Task: give the experimental result for Fe (soft, 293 K).
Answer: bulk modulus 169.8 GPa

Task: give the experimental result for Be3Al2Si6O18 (beryl, adiabatic, Voigt-Reuss-Hill average, 298 K).
Answer: bulk modulus 181 GPa

Task: give the experimental result for V (isothermal).
Answer: bulk modulus 161.9 GPa

Q: What bulk modulus has been measured for CaO (Fm-3m, halite)?
A: 111 GPa.